Reported measurements

Experiments find that Mg (273 K) has a resistivity of 4.47 μΩ cm. Experiment gives Mo (293 K) a resistivity of 5.7 μΩ cm. Experiment gives VN (face-centred cubic) a resistivity of 86 μΩ cm. Experiments find that Pt (printed as conductivity, 293 K) has a resistivity of 10.5 μΩ cm. Experiment gives Sr (600 K) a resistivity of 26.7 μΩ cm. Experiment gives Mg (P63/mmc, cph, 293 K) a resistivity of 4.2 μΩ cm. Experiments find that Al (373 K) has a resistivity of 3.86 μΩ cm. Experiments find that W (900 K) has a resistivity of 21.5 μΩ cm.